Experimental results

Zr (at 632.8 nm) | experimental | extinction coefficient 3.04
Cu (film, at 1690 nm, evaporated) | experimental | extinction coefficient 9.96
VO2 (film, at 1500 nm, monoclinic, semiconducting phase, CVD at 525 °C, 0.6 L/min O2, 298 K) | experimental | extinction coefficient 0.818
Ti (at 580 nm) | experimental | extinction coefficient 3.43
PbS (at 1060 nm, 298 K) | experimental | extinction coefficient 0.54
Au (film, at 700 nm, very thin film, about 12.6 nm thick) | experimental | extinction coefficient 3.99
Mn (at 578 nm, in vacuum) | experimental | extinction coefficient 3.04
Rh (at 619.9 nm) | experimental | extinction coefficient 5.51
As2Se3 (at 200000 nm, along a) | experimental | extinction coefficient 0.0091
LiNbO3 (at 47620 nm, along c) | experimental | extinction coefficient 2.6
FeSi2 (film, at 400 nm, defect CsCl, metallic phase, epitaxial on Si) | experimental | extinction coefficient 2.272
Si (at 514 nm) | experimental | extinction coefficient 0.046
Cu (at 400 nm) | experimental | extinction coefficient 2
Cu (at 500 nm) | experimental | extinction coefficient 2.57
SiO2 (at 6300 nm, quartz, along c) | experimental | extinction coefficient 0.0038
GaP (at 326.3 nm) | experimental | extinction coefficient 2.562